- InAs0.06Sb0.94 (film, extrapolated to 0 K, thermal gap, epilayer on GaAs, intrinsic carrier density fit, 0 K): band gap (experimental) 0.2 eV
- NaCeS3: band gap (experimental) 2.1 eV
- AgCl (indirect, T up to about 10 K, 10 K): band gap (experimental) 3.25 eV
- La2O3 (amorphous, film, MOCVD at 600 C, ultrathin on Si): band gap (experimental) 6.18 eV
- ZnIn2Se4 (sample with a = 404.5 pm, c = 5229 pm): band gap (experimental) 1.68 eV
- ZnSe (300 K): band gap (experimental) 2.6 eV
- NaBr: band gap (experimental) 7.7 eV
- GaAs (direct, E(0) from fit to temperature dependence, photoreflectance, 0 K): band gap (experimental) 1.51 eV
- GaSb (optical, 300 K): band gap (experimental) 0.7 eV
- In2O3 (Ia-3, cubic bixbyite, indirect): band gap (experimental) 2.72 eV
- Si (500 K): band gap (experimental) 1.05 eV
- CdTe (one of two polymorphs, 298 K): band gap (experimental) 1.44 eV
- Pb0.8Sn0.2Te (Fm-3m, NaCl type, direct, 300 K): band gap (experimental) 0.2 eV
- In0.7Ga0.3As: band gap (experimental) 0.58 eV
- SiC (P63mc, 4H, exciton energy gap, 4.2 K): band gap (experimental) 3.27 eV
- K2FeGe3Se8 (monoclinic): band gap (experimental) 1.95 eV